MoSi2 (film, approximate, cosputtered, sintered at 1000 C) | lab-measured | resistivity 100 μΩ cm
Ni (ideally pure, 80 K) | lab-measured | resistivity 0.55 μΩ cm
Cu (solid at the melting point) | lab-measured | resistivity 10 μΩ cm
La1.85Sr0.15CuO4 (normal state, just above Tc, along c, 35 K) | lab-measured | resistivity 70000 μΩ cm
Mo0.744Re0.256 (293 K) | lab-measured | resistivity 18 μΩ cm
Al (ideal part, residual resistivity subtracted, corrected for thermal expansion, 300 K) | lab-measured | resistivity 2.7 μΩ cm
TiB2 (P6/mmm, ceramic, >95% dense, 298 K) | lab-measured | resistivity 20 μΩ cm
W (average value for heating conductor, 293 K) | lab-measured | resistivity 5.5 μΩ cm